composition, source, thermal conductivity [W/(m K)]
BeB6 (293 K), lab-measured, 47
"GaN (film, simultaneous fit of all samples, 298 K)", lab-measured, 157
"TiO2 (ceramic, 298 K)", lab-measured, 5
"Al2O3 (ruby, Cr-doped laser rod material)", lab-measured, 42
"Er (hcp, 298 K)", lab-measured, 14
"PbTe (lattice part, 300 K)", lab-measured, 2.3
"Cu2SiS3 (polycrystal, high-temperature allotrope, 298 K)", lab-measured, 2.3
"Sb2Te3 (p-type, doped, conductivity 2000 S/cm)", lab-measured, 2.9
"SiO2 (α-quartz, along c)", lab-measured, 12
B4C (373 K), lab-measured, 26
MnO (120 K), lab-measured, 8
"SrZr0.9Yb0.1O2.95 (perovskite, 1473 K)", lab-measured, 1.8
Tl2SnTe3 (450 K), lab-measured, 0.2
Mo (77 K), lab-measured, 215
"TiO2 (before irradiation, sample density 4.01 g/cm3, 293 K)", lab-measured, 6.9
"C (Fd-3m, diamond, 250 K)", lab-measured, 2800
"ThB4 (approximate, 1503 K)", lab-measured, 31
TiN (film), lab-measured, 24
"C (Fd-3m, diamond, 273 K)", lab-measured, 2300
"Pb0.5In0.5 (approximate; composition converted from weight percent, 77 K)", lab-measured, 9.1
"Os (cph, 273 to 373 K)", lab-measured, 87
"Kr (solid, 80 K)", lab-measured, 0.34
"Bi2S3 (polycrystal, orthorhombic, doped with 0.5 wt% ZrCl4, n-type, sintered, total, 673 K)", lab-measured, 0.75
"Yb2Zr2O7 (Fm-3m, ceramic, fluorite, corrected for 2-5% porosity, 473 K)", lab-measured, 1.8